Laboratory data

AsS (P21/c, realgar, middle principal value) | measured | refractive index 2.59
Ca6Fe2(SO4)2.5(B(OH)4)(OH)12(H2O)25 (at 589 nm, sturmanite) | measured | refractive index 1.5
CaZnSiO3(OH)2 (at 589 nm, clinohedrite, middle principal value) | measured | refractive index 1.667
La2O3 (amorphous, film, at 550 nm) | measured | refractive index 1.88